Mn0.5Cd0.5S
Band-gap energy: 2.24 eV

(K₃I)SmB₁₂(GaS₄)₃
Band-gap energy: 2.35 eV